By experiment, one obtains for Ti (293 K) a resistivity of 43.85 μΩ cm.

Measurements on Ta0.4W0.6 (polycrystal, powder metallurgy, read from smoothed curve) yield a resistivity of 22.5 μΩ cm.

Measurements on Sn (conductivity, ideal phonon-limited part, 300 K) yield a resistivity of 11 μΩ cm.

By experiment, one obtains for Au0.448Pd0.552 (293 K) a resistivity of 26.94 μΩ cm.